Laboratory data

[measured] Na2Ca(SO4)2 (at 589 nm, middle principal value): refractive index = 1.5
[measured] CaF2 (Fm-3m, at 435.834 nm, fluorite, natural crystal, 297 K): refractive index = 1.4
[measured] MgO (at 589 nm, periclase, cubic): refractive index = 1.7
[measured] BaSiO3 (at 486.1 nm, orthorhombic, greatest principal value): refractive index = 1.7
[measured] Na4SnS4(H2O)18 (at 589 nm, greatest principal value): refractive index = 1.7
[measured] Ir (at 563.5 nm): refractive index = 2.3
[measured] PbS (galena, absorbing crystal): refractive index = 4.3
[measured] Pb5Fe2(VO4)2O4 (at 589 nm, heyite, greatest principal value): refractive index = 2.3